{"formula": "Zn (polycrystal, recommended, averaged from single-crystal data, 100 K)", "source": "measured", "linear thermal expansion coefficient [10⁻⁶/K]": 24}
{"formula": "Os (hexagonal, along c, 200 K)", "source": "measured", "linear thermal expansion coefficient [10⁻⁶/K]": 6}
{"formula": "Pt (face-centered cubic)", "source": "measured", "linear thermal expansion coefficient [10⁻⁶/K]": 9}
{"formula": "HfMo2O8 (cubic, 77 to 573 K)", "source": "measured", "linear thermal expansion coefficient [10⁻⁶/K]": -4}
{"formula": "Be (along c, 100 K)", "source": "measured", "linear thermal expansion coefficient [10⁻⁶/K]": 0.7}
{"formula": "Al(OH)3 (gibbsite, along c)", "source": "measured", "linear thermal expansion coefficient [10⁻⁶/K]": 15}
{"formula": "Pd (100 K)", "source": "measured", "linear thermal expansion coefficient [10⁻⁶/K]": 8}
{"formula": "Hf (averaged over directions, 600 K)", "source": "measured", "linear thermal expansion coefficient [10⁻⁶/K]": 7.1}